Values from experiment

[experimental] ZnSe (film, undoped MBE layer, highest reported value, 298 K): electron mobility = 490 cm²/(V s)
[experimental] GaN (film, 1.1e+18 carriers per cm³, n-type, Si-doped, on 40-pair GaN/AlN superlattice on Si(111), high dislocation density, Hall, 298 K): electron mobility = 247 cm²/(V s)
[experimental] C (Fd-3m, diamond, 298 K): electron mobility = 1800 cm²/(V s)
[experimental] Ge (n-type, 14.1 ohm cm, Hall factor 3pi/8, Hall, 298 K): electron mobility = 3570 cm²/(V s)